Reported measurements

[experimental] BeAl2O4 (alexandrite, Cr3+-doped laser crystal): thermal conductivity = 23 W/(m K)